Values from experiment

V3Si (A15) | experimental | electron–phonon coupling constant 0.76
La (dhcp) | experimental | electron–phonon coupling constant 0.85
Li2Pt3B (P4332, filled β-Mn type) | experimental | electron–phonon coupling constant 0.48
Ru (empirical, from tunnelling, Tc and specific heat) | experimental | electron–phonon coupling constant 0.41